Reported measurements

Q: What magnetic anisotropy constant has been measured for YCo4B (K1, 4.2 K)?
A: -0.35 MJ/m³.

Q: What magnetic anisotropy constant has been measured for BaCoFe17O27 (W-type, uniaxial Ku1, 293 K)?
A: 0.021 MJ/m³.

Q: What magnetic anisotropy constant has been measured for CoFe2O4 (spinel, 298 K)?
A: 0.26 MJ/m³.

Q: What magnetic anisotropy constant has been measured for MgFe2O4 (spinel)?
A: -0.004 MJ/m³.

Task: give the experimental result for Fe0.1Co0.4Ni0.5 (293 K).
Answer: magnetic anisotropy constant -0.0072 MJ/m³

Task: give the experimental result for Ni (K1, 298 K).
Answer: magnetic anisotropy constant -0.005 MJ/m³

Task: give the experimental result for Fe (Im-3m, bcc, 298 K).
Answer: magnetic anisotropy constant 0.0481 MJ/m³

Task: give the experimental result for HoMn2Ge2 (K1).
Answer: magnetic anisotropy constant 13 MJ/m³

Task: give the experimental result for Zn0.61Fe2.39O4 (spinel, 90 K).
Answer: magnetic anisotropy constant -0.0092 MJ/m³

Q: What magnetic anisotropy constant has been measured for Mn0.98Co0.038Fe1.97O4 (K1, 290 K)?
A: -0.0007 MJ/m³.

Q: What magnetic anisotropy constant has been measured for Tb3Fe5O12 (80 K)?
A: -0.076 MJ/m³.

Task: give the experimental result for SrFe12O19 (Ku1, uniaxial, 298 K).
Answer: magnetic anisotropy constant 0.357 MJ/m³

Q: What magnetic anisotropy constant has been measured for Co0.01Fe2.99O4 (K1, 130 K)?
A: 0.0692 MJ/m³.

Q: What magnetic anisotropy constant has been measured for YCo5 (hexagonal)?
A: 5 MJ/m³.

Q: What magnetic anisotropy constant has been measured for Sm0.4Y0.6Fe10.7Ti1.3 (tetragonal 1:12, 298 K)?
A: 3.2 MJ/m³.

Q: What magnetic anisotropy constant has been measured for Y3Fe5O12 (K1, doped with 0.17 wt% Ru, no Zn, 295 K)?
A: 0.0009 MJ/m³.

Task: give the experimental result for Gd2Co17 (R-3m, Th2Zn17 type, 298 K).
Answer: magnetic anisotropy constant -0.27 MJ/m³

Task: give the experimental result for BaZnFe17O27 (W-type hexagonal ferrite, 293 K).
Answer: magnetic anisotropy constant 0.24 MJ/m³

Task: give the experimental result for Fe0.35Ni0.65 (573 K).
Answer: magnetic anisotropy constant 0.001 MJ/m³

Q: What magnetic anisotropy constant has been measured for Ni0.7Co0.004Fe2.2O4 (cubic ferrite, 77 K)?
A: -0.0196 MJ/m³.

Task: give the experimental result for Ni (K1, 473 K).
Answer: magnetic anisotropy constant 0.0005 MJ/m³

Task: give the experimental result for Fe0.879Si0.121 (6.5 wt% Si, approximate composition, 298 K).
Answer: magnetic anisotropy constant 0.02 MJ/m³

Task: give the experimental result for Ni0.5Zn0.5Fe2O4 (Fd-3m, spinel).
Answer: magnetic anisotropy constant -0.0017 MJ/m³

Task: give the experimental result for Ba3Co2Fe24O41 (P63/mmc, Z-type hexaferrite).
Answer: magnetic anisotropy constant -0.18 MJ/m³